Task: give the experimental result for ZrN (Fm-3m, B1).
Answer: formation enthalpy -366 kJ/mol

Q: What formation enthalpy has been measured for HfC (298 K)?
A: -226 kJ/mol.

Task: give the experimental result for Ti5Si3 (hexagonal).
Answer: formation enthalpy -579.9 kJ/mol

Q: What formation enthalpy has been measured for MgSe?
A: -250 kJ/mol.

Q: What formation enthalpy has been measured for ZnP2 (relative to white phosphorus, 298 K)?
A: -101.7 kJ/mol.

Task: give the experimental result for NiO (Fm-3m, rocksalt, 298 K).
Answer: formation enthalpy -239.7 kJ/mol

Q: What formation enthalpy has been measured for CuZn (298 K)?
A: -20.8 kJ/mol.

Q: What formation enthalpy has been measured for Ag2O3?
A: 33.91 kJ/mol.

Task: give the experimental result for FeCO3 (298 K).
Answer: formation enthalpy -748.2 kJ/mol

Task: give the experimental result for RuAl (Pm-3m, B2).
Answer: formation enthalpy -120 kJ/mol

Q: What formation enthalpy has been measured for Al2Si4O10(OH)2 (pyrophyllite, 298 K)?
A: -5637.9 kJ/mol.

Task: give the experimental result for Ir2S3.
Answer: formation enthalpy -234 kJ/mol

Task: give the experimental result for MnSi.
Answer: formation enthalpy -60 kJ/mol

Task: give the experimental result for WC (hexagonal).
Answer: formation enthalpy -41 kJ/mol

Task: give the experimental result for BeSO4(H2O)2 (298 K).
Answer: formation enthalpy -1820.9 kJ/mol

Q: What formation enthalpy has been measured for Hg2Cl2 (calomel, 298 K)?
A: -264.8 kJ/mol.